According to lab measurements, Li0.5Fe0.05Ta0.95S2 (powder, 1T, relative to metallic Fe; high-spin Fe2+, one of two Fe components; sample possibly two-phase, for Fe, 298 K) has an isomer shift of 0.74 mm/s.
According to lab measurements, Sn(NCS)2 (relative to SnO2; center shift, for Sn, 77 K) has an isomer shift of 3.52 mm/s.